Values from experiment

When Cs (solid at melting point) is measured, the volume thermal expansion coefficient is 290 10⁻⁶/K.

Researchers measured K2SO4 (293 K) and found that its volume thermal expansion coefficient is 126 10⁻⁶/K.

When CrO3 (195 to 298 K) is measured, the volume thermal expansion coefficient is 170 10⁻⁶/K.

When In (solid near melting point) is measured, the volume thermal expansion coefficient is 124 10⁻⁶/K.

Researchers measured Fe3O4 (magnetite, 473 K) and found that its volume thermal expansion coefficient is 28 10⁻⁶/K.

When SnO2 (P42/mnm, rutile) is measured, the volume thermal expansion coefficient is 12 10⁻⁶/K.

Researchers measured Y2O3 and found that its volume thermal expansion coefficient is 26 10⁻⁶/K.

When LaCl3 (P63/m, hexagonal, 323 to 423 K) is measured, the volume thermal expansion coefficient is 48 10⁻⁶/K.

Researchers measured Al (300 K) and found that its volume thermal expansion coefficient is 70 10⁻⁶/K.

When Ca0.15Fe0.85SiO3 (pyroxene, 297 to 773 K) is measured, the volume thermal expansion coefficient is 38 10⁻⁶/K.

Researchers measured Al2SiO5 (kyanite, 298 to 1073 K) and found that its volume thermal expansion coefficient is 25 10⁻⁶/K.

Researchers measured RbI (Fm-3m, NaCl type, 298 K) and found that its volume thermal expansion coefficient is 129 10⁻⁶/K.